Reported measurements

Researchers measured KCl (300 K) and found that its zone-centre TO phonon is 141.6 cm⁻¹.